The band gap is 0 eV for UMn₂Ge₂ and 0.86 eV for Ge0.8Si0.2.